Measured properties

- Zr (polycrystal, α, for Ag, 1037 to 1120 K): diffusion prefactor D0 (measured) 0.0051 cm²/s